Measured properties

| formula | zone-centre TO phonon [cm⁻¹], measured |
|---|---|
| SrS | 185 |
| CdTe (300 K) | 140.7 |
| NaCl (table mostly at 300 K) | 165 |
| PbSe (film) | 47 |
| GaP (F-43m, zincblende) | 365 |
| CoO (Fm-3m, NaCl type) | 347 |
| CdSe (P63mc, wurtzite, E1) | 174 |
| GaN (P63mc, wurtzite, E1, 300 K) | 558.8 |